Values from experiment

- Y3Al5O12 (cubic, 300 K): thermal conductivity (experimental) 13.4 W/(m K)
- Kr (solid, 5 K): thermal conductivity (experimental) 0.7 W/(m K)
- ThO2 (1000 K): thermal conductivity (experimental) 4.4 W/(m K)
- Ni (99.99% pure, 173 K): thermal conductivity (experimental) 115 W/(m K)
- Si3N4 (ceramic, approximate typical value): thermal conductivity (experimental) 25 W/(m K)
- I (orthorhombic, 293 K): thermal conductivity (experimental) 0.4 W/(m K)
- KF (sample pressed at 8000 atm, 273 K): thermal conductivity (experimental) 7.1 W/(m K)
- BeO (400 K): thermal conductivity (experimental) 195.9 W/(m K)